Laboratory data

As measured, NH4H2PO4 (normal to (101) planes) is found to have a linear thermal expansion coefficient of 17 10⁻⁶/K.
As measured, Cs (273 to 302 K) is found to have a linear thermal expansion coefficient of 97.2 10⁻⁶/K.
As measured, HfN (film, CVD coating) is found to have a linear thermal expansion coefficient of 6.9 10⁻⁶/K.
As measured, TiO2 (along c, 670 to 1073 K) is found to have a linear thermal expansion coefficient of 10.8 10⁻⁶/K.
Cu (oxygen-free, 99.95% Cu, 298 to 473 K) was studied experimentally, and its linear thermal expansion coefficient equals 17.2 10⁻⁶/K.
Nb (293 K) was studied experimentally, and its linear thermal expansion coefficient equals 7.31 10⁻⁶/K.
As measured, NaBi(MoO4)2 (scheelite type, along a, 293 K) is found to have a linear thermal expansion coefficient of 9.7 10⁻⁶/K.
As measured, Sn (in the basal plane, 293 K) is found to have a linear thermal expansion coefficient of 15.45 10⁻⁶/K.
As measured, Ir0.897Re0.103 (polycrystal, 10 wt% Re, 495 K) is found to have a linear thermal expansion coefficient of 6.34 10⁻⁶/K.
CsAlSi2O6 (ceramic, pollucite, sintered natural pollucite) was studied experimentally, and its linear thermal expansion coefficient equals 2.4 10⁻⁶/K.
HfScMo2VO12 (Pbcn, orthorhombic) was studied experimentally, and its linear thermal expansion coefficient equals -2.11 10⁻⁶/K.
BeAl2O4 (chrysoberyl, along b, 273 to 373 K) was studied experimentally, and its linear thermal expansion coefficient equals 6 10⁻⁶/K.
SiC (α, hexagonal, along c, 293 to 1073 K) was studied experimentally, and its linear thermal expansion coefficient equals 4.8 10⁻⁶/K.
Ca0.015Mg0.305Fe0.68SiO3 (clinohypersthene, along b, 293 to 973 K) was studied experimentally, and its linear thermal expansion coefficient equals 10.4 10⁻⁶/K.
As measured, SiC (ceramic, mean) is found to have a linear thermal expansion coefficient of 3.5 10⁻⁶/K.
Pd (mean, mostly over 0-100 C) was studied experimentally, and its linear thermal expansion coefficient equals 10.6 10⁻⁶/K.
As measured, CeO2 (298 K) is found to have a linear thermal expansion coefficient of 12 10⁻⁶/K.
As measured, Er2(Pt(CN)4)3(H2O)21 (along c, 295 K) is found to have a linear thermal expansion coefficient of 135 10⁻⁶/K.
As measured, BN (polycrystal, hexagonal, pyrolytic BN, textured, along a) is found to have a linear thermal expansion coefficient of -2 10⁻⁶/K.
Ca (below 300 C) was studied experimentally, and its linear thermal expansion coefficient equals 22 10⁻⁶/K.
As measured, ZrN is found to have a linear thermal expansion coefficient of 7.9 10⁻⁶/K.
Mg2Si2O6 (protoenstatite, mean, above 1080 C, along b) was studied experimentally, and its linear thermal expansion coefficient equals 15 10⁻⁶/K.
Be (polycrystal, annealed extrusion) was studied experimentally, and its linear thermal expansion coefficient equals 12.4 10⁻⁶/K.
As measured, Ni (373 K) is found to have a linear thermal expansion coefficient of 14 10⁻⁶/K.